Er0.3La0.7Ba2Cu3O7 (powder, orthorhombic, oxygen content not determined, O7 nominal, 298 K) was studied experimentally, and its unit cell equals a = 3.86 Å, b = 3.92 Å, c = 11.74 Å. As measured, Fe3(PO4)2(H2O)4 (ludlamite, 4.2 K) is found to have a unit cell of a = 10.54 Å, b = 4.64 Å, c = 9.29 Å. Li (P63/mmc, hcp, low-temperature allotrope) was studied experimentally, and its unit cell equals a = 3.11 Å. LiBH4 (orthorhombic) was studied experimentally, and its unit cell equals a = 6.82 Å, b = 4.44 Å, c = 7.18 Å. CuTm3.33Pb1.5Se7 (monoclinic) was studied experimentally, and its unit cell equals a = 13.46 Å, b = 4.06 Å, c = 12.51 Å. As measured, LiRbPO3F is found to have a unit cell of a = 5.48 Å, b = 5.06 Å, c = 14.36 Å. PdF2 (tetragonal) was studied experimentally, and its unit cell equals a = 4.94 Å, c = 3.39 Å. ZnFe2O4 (spinel, 293 K) was studied experimentally, and its unit cell equals a = 8.4 Å. As measured, Ti(H2PO4)(PO4)(H2O)2 (powder, γ) is found to have a unit cell of a = 5.18 Å, b = 6.35 Å, c = 11.88 Å. LaAs (rock salt) was studied experimentally, and its unit cell equals a = 6.14 Å. As measured, V11Ge8 (orthorhombic Cr11Ge8 type, Pnam setting) is found to have a unit cell of a = 13.4 Å, b = 16.14 Å, c = 5.02 Å. As measured, Na5.7Al5.7Si10.3O32(H2O)12 (zeolite P, tetragonal) is found to have a unit cell of a = 10.11 Å, c = 9.83 Å. As measured, AlCr2 (tetragonal) is found to have a unit cell of a = 3 Å, c = 8.65 Å. Zr5Ga3 (P63/mcm, Mn5Si3 type) was studied experimentally, and its unit cell equals a = 8.04 Å. As measured, Ca2Al(OH)6I is found to have a unit cell of a = 5.73 Å, c = 7.6 Å. As measured, Cu0.284Cr0.656Fe2.060O4 (Fd-3m, powder, spinel, 298 K) is found to have a unit cell of a = 8.39 Å. Co21Mo2B6 (Fm-3m, Cr23C6 type (tau)) was studied experimentally, and its unit cell equals a = 10.51 Å. As measured, ZnFe2(SO4)4(H2O)14 (lishizhenite, triclinic cell) is found to have a unit cell of a = 6.48 Å, b = 15.3 Å, c = 6.31 Å. As measured, Ni55.7Fe11.9Mn7.2Ga25.2 (Fm-3m, polycrystal, L2_1 austenite, average EDS composition, minor gamma phase present) is found to have a unit cell of a = 5.77 Å. Ce (Im-3m, bcc, 1030 K) was studied experimentally, and its unit cell equals a = 4.1 Å. K2S2O8 (triclinic) was studied experimentally, and its unit cell equals a = 5.1 Å. As measured, KHoS2 (R-3m, α-NaFeO2 type) is found to have a unit cell of a = 4.01 Å, c = 21.8 Å. AuI (P42/ncm, AuI type, tetragonal) was studied experimentally, and its unit cell equals a = 4.35 Å. CePt0.95Ga3.05 was studied experimentally, and its unit cell equals a = 6.1 Å, b = 6.11 Å, c = 10.51 Å.